Reported measurements

As measured, PrCo4BH3.8 (P6/mmm, CeCo4B type, 298 K) is found to have a unit cell of a = 5.299 Å, c = 7.249 Å.

As measured, BaSc0.3Fe11.7O19 (film, magnetoplumbite, grown at 100 mTorr O2) is found to have a unit cell of c = 23.288 Å.

As measured, Li2O (Fm-3m, antifluorite) is found to have a unit cell of a = 4.628 Å.

As measured, In2O3 (Ia-3, C-rare earth, 298 K) is found to have a unit cell of a = 10.117 Å.

As measured, CaSiO3 (wollastonite-1T) is found to have a unit cell of a = 7.94 Å, b = 7.32 Å, c = 7.07 Å.

As measured, CsPbI3 (γ) is found to have a unit cell of a = 8.856 Å, b = 8.577 Å, c = 12.472 Å.

As measured, ZrO2 (orthorhombic) is found to have a unit cell of a = 5.016 Å, b = 5.016 Å, c = 5.23 Å.

As measured, Mn (Fm-3m, fcc, 1368 K) is found to have a unit cell of a = 3.86 Å.

As measured, Ba2InCoO5 (brownmillerite, orthorhombic, annealed at 850 C) is found to have a unit cell of a = 5.943 Å, b = 15.81 Å, c = 5.987 Å.

As measured, NaAlSi3O8 (albite, 298 K) is found to have a unit cell of a = 8.135 Å, b = 12.788 Å, c = 7.154 Å.

As measured, DyNi2Ge2 (I4/mmm, CeAl2Ga2 type) is found to have a unit cell of a = 4.035 Å, c = 9.758 Å.

PbAl2Si2O8 was studied experimentally, and its unit cell equals a = 8.408 Å, b = 13.038 Å, c = 14.358 Å.